Laboratory data

- PbMoO4 (wulfenite, 298 K): elastic constant C13 (experimental) 53 GPa